Reported measurements

When Ca0.5Sr0.5MnO3 is measured, the Néel temperature is 174 K.
Researchers measured Rb2CoF4 (I4/mmm, K2NiF4 type) and found that its Néel temperature is 103 K.
When DyCrO3 (Pnma, distorted perovskite, Dy3+ sublattice ordering, for Dy) is measured, the Néel temperature is 2 K.
Researchers measured EuSO4 and found that its Néel temperature is 0.43 K.